Experimental results

| composition | bond length [Å], measured |
|---|---|
| FeB (for B-B) | 1.77 |
| LiFePO4 (Pnma, olivine type, T-O(3) bond of tetrahedron, for P-O) | 1.555 |
| CaMg(CO3)2 (R-3, dolomite, for C-O) | 1.284 |
| Li2(HSO4)2(H2SO4) (mean S-OH, protonated O, H2SO4 tetrahedra, for S-O) | 1.521 |
| NH4H2AsO4 (for As-O, 298 K) | 1.682 |
| K2As2F8O2 (bridging O, for As-O) | 1.81 |
| Cu2Sb (P4/nmm, Cu2Sb type, for Cu-Sb) | 2.625 |
| Pt(NH3)4PtCl4 (Magnus' green salt, Pt-Pt separation within the linear chains, for Pt-Pt) | 3.25 |
| Be (A3, for Be-Be, 293 K) | 2.225 |
| KNCSe (for C-Se) | 1.829 |
| AlF3(H2O)3 (P4/n, β (rosenbergite), bridging corner F, for Al-F) | 1.827 |
| TiO2 (Pbca, brookite, Ti-O(IIb) bond, for Ti-O, 298 K) | 1.93 |
| (NH4)2Mg(SO4)2(H2O)6 (P21/c, Tutton salt, shortest of three metal-water distances (M-O9), for Mg-O) | 2.05 |
| K2HgCl4(H2O) (shortest of three distances in distorted octahedron, for Hg-Cl) | 2.383 |
| PuAs (Fm-3m, NaCl type, for Pu-As) | 2.93 |
| K3B3O6 (R-3c, K-O(1), two bonds, for K-O) | 2.801 |
| KAu(CN)4(H2O) (water, first H, for O-H) | 0.92 |
| ThNi (Pnma, ThNi type, for Th-Th) | 3.54 |
| Na (for Na-Na, 298 K) | 3.716 |
| KNaPt(CN)4(H2O)3 (Cc, Pt-Pt spacing along anion chain, for Pt-Pt) | 3.263 |
| Cs8Mo30S32 (R-3, within Mo(4) triangle, for Mo-Mo) | 2.657 |
| Rb2Pt(CN)4(FHF)0.29(H2O)1.67 (preliminary, for Pt-Pt, along c) | 2.89 |
| MnGeO3 (Pbca, orthopyroxene (enstatite type), mean over Mn octahedra, for Mn-O) | 2.21 |
| Ho2O3 (Ia-3, Tl2O3 type, for Ho-O) | 2.25 |
| CaFe0.06Ti0.94O3 (powder, distorted perovskite, Fe/Ti mixed site, for Fe-O, along b) | 1.96 |
| K2ReOCl5 (halogen trans to O, for Re-Cl) | 2.47 |
| MnF3 (C2/c, monoclinic, distorted VF3 type, shortest of three distances in distorted octahedron, for Mn-F) | 1.79 |
| Zn2P2O7 (β, mean over all PO4 tetrahedra, for P-O) | 1.56 |
| Hg4Cl2O2 (monoclinic, Hg(3) site, for Hg-Cl) | 2.57 |
| BN (P63mc, hexagonal, for B-N) | 1.45 |
| ReO3 (Pm-3m, ReO3 type, for Re-O) | 1.871 |
| CuBr2 (for Cu-Br) | 2.4 |